For SnIn4S8, the band gap is about 2.0 eV. What is the band gap of Sn2S3? It is approximately 1.1 eV.